Ag3Sb has no band gap: it is a metal. With a band gap of 0.81 eV, Ag2SnSe3 is a semiconductor.